{"formula": "InP (zincblende, 300 K)", "source": "measured", "electron mass [m_e]": 0.08}
{"formula": "Si (diamond cubic, low temperature, transverse)", "source": "measured", "electron mass [m_e]": 0.1905}